- AlN (ceramic, pressureless sintered, purity >99.8 wt%, 300 K): thermal conductivity (measured) 260 W/(m K)
- Th: thermal conductivity (measured) 49 W/(m K)
- Ta (1400 K): thermal conductivity (measured) 62 W/(m K)
- K (77 K): thermal conductivity (measured) 114 W/(m K)